Laboratory data

## SrFe12O19 (P63/mmc, magnetoplumbite (M-type), 298 K)
Measured results
saturation magnetisation: 0.465 T

## Mn3Ge (I4/mmm, film, D0_22, sputtered film on Cr (001), 300 K)
Measured results
saturation magnetisation: 0.126 T

## Fe0.215Ni0.785 (298 K)
Measured results
saturation magnetisation: 1.13 T

## Y3Fe5O12 (0 K)
Measured results
saturation magnetisation: 0.24 T

## Y1.0Sm0.5Lu0.7Ca0.8Fe4.2Ge0.8O12 (Ia-3d, film, garnet)
Measured results
saturation magnetisation: 0.043 T

## Co0.78Cr0.22 (film, after heating to 800 C, recrystallised to bulk phase)
Measured results
saturation magnetisation: 0.187 T

## Fe3C (orthorhombic, 293 K)
Measured results
saturation magnetisation: 1.12 T

## MnAl (P4/mmm, film, L1_0, on Cr10Ru90 buffer)
Measured results
saturation magnetisation: 0.628 T

## Fe16N2 (α'', bulk material)
Measured results
saturation magnetisation: 2.3 T

## Gd (hcp)
Measured results
saturation magnetisation: 2.589 T

## BaFe12O19 (hexagonal)
Measured results
saturation magnetisation: 0.5 T

## SrFe12O19 (ceramic, Grade 8 sintered magnet, 300 K)
Measured results
saturation magnetisation: 0.45 T